Gap
- BaSnS2: 2.4 eV
- BaF2: 10.59 eV